Reported measurements

Experiment gives Cs a work function of 1.9 eV.
Experiments find that Nb (Im-3m, polycrystal, bcc, mean of published values) has a work function of 4.3 eV.